Reported measurements

Be (technical grade) by measurement -> thermal conductivity 159 W/(m K)
Pt (fcc, 273 K) by measurement -> thermal conductivity 69 W/(m K)